Nd2CuO4 by measurement -> unit cell a = 3.94 Å
Mo8O12(PO4)4(HPO4)2(H2O)13 by measurement -> unit cell a = 10.466 Å, b = 12.341 Å, c = 8.228 Å
SrMoO3 (perovskite) by measurement -> unit cell a = 3.98 Å
Sr10(PO4)6F2 (P63/m, apatite) by measurement -> unit cell c = 7.284 Å
Fe2Al9O7(SiO4)4(OH) (staurolite) by measurement -> unit cell a = 7.879 Å, b = 16.635 Å, c = 5.664 Å
Cs4C60 (I4/mmm, bct) by measurement -> unit cell a = 12.057 Å, c = 11.443 Å
La (cF4) by measurement -> unit cell a = 5.307 Å
CaThO3 (perovskite, distorted perovskite, multiple cell) by measurement -> unit cell a = 8.74 Å, b = 8.74 Å, c = 8.74 Å
MnSiO3 (rhodonite) by measurement -> unit cell c = 6.74 Å
Si (X-ray calibration standard) by measurement -> unit cell a = 5.431 Å
Ga2LiPt (Fm-3m, filled CaF2 type) by measurement -> unit cell a = 6.055 Å
PuNi5 (P6/mmm, CaZn5 type) by measurement -> unit cell a = 4.87 Å, c = 3.97 Å
PbSO4 (anglesite, barite type) by measurement -> unit cell a = 8.48 Å, b = 5.398 Å, c = 6.958 Å
Mg2Al4Si5O18 (P6/mcc, indialite) by measurement -> unit cell a = 9.8 Å, c = 9.35 Å
Nb0.912V0.088 (bcc β solid solution, 99% cold-worked) by measurement -> unit cell a = 3.289 Å
CdS (F-43m, zincblende) by measurement -> unit cell a = 5.833 Å
TeO2 (paratellurite) by measurement -> unit cell a = 4.79 Å
Er (P63/mmc, hcp) by measurement -> unit cell a = 3.532 Å, c = 5.589 Å
AgAlSe2 (I-42d, chalcopyrite, 300 K) by measurement -> unit cell a = 5.96 Å
Bi2Sr2CaCu2O8 (2212) by measurement -> unit cell c = 30.8 Å
Na96Al96Si96O384(H2O)216 (zeolite A) by measurement -> unit cell a = 24.64 Å
FeO(OH) (γ (lepidocrocite)) by measurement -> unit cell a = 3.88 Å, b = 12.54 Å, c = 3.07 Å
FeRh (Pm-3m, CsCl, antiferromagnetic phase) by measurement -> unit cell a = 2.987 Å
Nb3Au0.75Pt0.25 (Pm-3n, polycrystal, W3O type (cP8)) by measurement -> unit cell a = 5.197 Å